By experiment, one obtains for Al4Si2N4O4 (β) a unit cell of c = 3 Å.
By experiment, one obtains for Mg2Si5Al4O18 (cordierite) a unit cell of a = 17.13 Å, b = 9.8 Å, c = 9.35 Å.
Measurements on YNiSn (TiNiSi type) yield a unit cell of a = 7.12 Å, b = 4.49 Å, c = 7.67 Å.
By experiment, one obtains for CuGa0.25In0.75Se2 (F-43m, film, sphalerite, cubic sphalerite subcell, spray pyrolysis) a unit cell of a = 5.76 Å.
Measurements on Ni0.602Si0.398 (θ, hexagonal high-temperature Ni2Si, 39.8 at.% Si alloy quenched from 964 C) yield a unit cell of a = 3.81 Å, c = 4.89 Å.
Measurements on ZnMg2Sb2 (P-3m1, D5_2 (La2O3 type)) yield a unit cell of a = 4.43 Å, c = 7.18 Å.
Measurements on PbFe3H(AsO4)2(OH)6 (segnitite) yield a unit cell of a = 7.36 Å, c = 17.11 Å.
Measurements on Ag2S (β, monoclinic) yield a unit cell of a = 4.23 Å, b = 6.93 Å, c = 7.86 Å.
Measurements on Ru3Sn7 (Im-3m, D8f) yield a unit cell of a = 9.35 Å.
By experiment, one obtains for Al4Fe (decagonal quasicrystal, rounded period along tenfold axis, along c) a unit cell of c = 16 Å.
By experiment, one obtains for Mg2VO4 (Fd-3m, spinel) a unit cell of a = 8.36 Å.
Measurements on PbFe12O19 (M-type hexaferrite) yield a unit cell of a = 5.88 Å, c = 23.02 Å.
Measurements on Ni3Sn4 (Ni3Sn4 type) yield a unit cell of c = 5.21 Å.
Measurements on Ba2GeS4 (orthorhombic) yield a unit cell of c = 12.23 Å.
By experiment, one obtains for Ni5Hf (fcc) a unit cell of a = 6.69 Å.
Measurements on HfV2 (Fd-3m, C15 Laves, 298 K) yield a unit cell of a = 7.4 Å.